composition & method & density [g/cm³] \\
\hline
WSi2 (C11, tetragonal) & experiment & 9.88 \\
CsSnPS4 (100 K) & experiment & 3.5617 \\
Mn2TiO4 (Fd-3m, β, cubic spinel) & experiment & 4.49 \\
CuAlS2 & experiment & 3.45 \\
Mg2SiO4 (orthorhombic) & experiment & 3.21 \\
GdN (cubic, theoretical density) & experiment & 9.1 \\
Pb5(AsO4)3Cl (P21/c, mimetite-M (clinomimetite), monoclinic, X-ray density calculated from cell) & experiment & 7.37 \\
Tl (α, 298 K) & experiment & 11.86 \\